Reported measurements

Researchers measured LaAlO3 ((001) substrate) and found that its static permittivity is 24.
When Sm2Ba0.5Sr0.5ZnO5 (ceramic, microwave frequency) is measured, the static permittivity is 25.3.
When Ba4Nd9.333Ti16.5Ga2O54 (ceramic, orthorhombic tungsten bronze, at microwave frequency) is measured, the static permittivity is 72.8.
Researchers measured SrF2 (Fm-3m, fluorite, 298 K) and found that its static permittivity is 6.2.